Task: give the experimental result for Sb (experimental).
Answer: cohesive energy 2.75 eV per atom